Laboratory data

| formula | Pockels coefficient [pm/V], measured |
|---|---|
| BaTiO3 (tetragonal, r51 = r42, clamped) | 820 |
| LiNbO3 (r33, clamped, 298 K) | 30.8 |
| ZnO (P63mc, zincite, r13) | -1.4 |
| LiNbO3 (at 633 nm, r22, constant stress, near-stoichiometric, doped 1.8% Mg) | 6.97 |
| NH4H2PO4 (at 630 nm, r41) | 23.1 |
| LiNbO3 (at 633 nm, r13) | 9 |
| LiTaO3 (at 633 nm, 3m, r33, clamped) | 30.3 |
| CuBr (cubic (-43m), r41, unclamped) | 0.85 |